Reported measurements

formula, source, heat capacity [J/(mol K)]
"Al (approximate, 293 K)", measured, 24.6
CaSO4(H2O)2, measured, 186.1
"FeAsS (arsenopyrite, 298 K)", measured, 68.44
SiO2 (α-quartz), measured, 44.82
"CdS (wurtzite, 298 K)", measured, 48.6
Ce (298 K), measured, 26.5
Mn (at STP), measured, 26.2
"Mn (α-Mn, 298 K)", measured, 26.28